Measured properties

composition, source, linear thermal expansion coefficient [10⁻⁶/K]
Mo (at STP), experimental, 5
"U (polycrystal, 273 to 373 K)", experimental, 13.5
MgO (293 to 873 K), experimental, 13.45
"Ca0.015Mg0.305Fe0.68SiO3 (ferrohypersthene, along b, 293 to 1123 K)", experimental, 14.5
"BaZr0.7Ce0.2Y0.1O3 (oxygen-deficient, dry Ar, cooling 3 K/min, possible partial hydration, 383 to 1023 K)", experimental, 8.8
"Gd (α, along a, 298 K)", experimental, 9.1
"Gd3Ga5O12 (Ia-3d, garnet, bulk)", experimental, 9.2
"Ni0.749Al0.225Cr0.026 (alloy prepared from pure metals, 775 K)", experimental, 15.11
"AgI (hexagonal, along c, 273 K)", experimental, -2.26
Al (293 to 873 K), experimental, 28
"Al2O3 (ceramic, 85-99.9% Al2O3 ceramics, 300 to 600 K)", experimental, 8
"AlSb (polycrystal, 103 K)", experimental, 0.58